Reported measurements

Experiments find that Fe78B13Si9 (amorphous, saturation induction Bs, 298 K) has a saturation magnetisation of 1.56 T. Experiments find that Ni0.5Fe0.5 (nominal 50%Ni-50%Fe alloy) has a saturation magnetisation of 1.5 T. Experiments find that Fe (commercial ingot iron, 99.95 wt% Fe, saturation flux density) has a saturation magnetisation of 2.14 T. Experiments find that Fe0.923Si0.077 (4 wt% Si, saturation induction) has a saturation magnetisation of 1.95 T. Experiment gives Er2Tb1Al1.1Fe3.9O12 (Ia-3d, garnet, flux-grown) a saturation magnetisation of 0.0136 T. Experiment gives CaFe4O7 (stabilized with 3.0 mole-% Gd2O3, from ferromagnetic resonance study) a saturation magnetisation of 0.129 T. Experiment gives Y3Sc0.9Fe4.1O12 (garnet, rises about 2% per tesla, 77 K) a saturation magnetisation of 0.2634 T. Experiments find that Fe7S8 (pyrrhotite, approximate, spontaneous, pyrrhotite) has a saturation magnetisation of 0.101 T. Experiment gives Fe0.512Ni0.488 (composition converted from nominal wt% Ni) a saturation magnetisation of 1.6 T. Experiment gives Co3Pt (hexagonal) a saturation magnetisation of 1.4 T. Experiment gives EuFeO3 (orthorhombically distorted perovskite) a saturation magnetisation of 0.00829 T. Experiments find that Y2Fe17N3 has a saturation magnetisation of 1.47 T.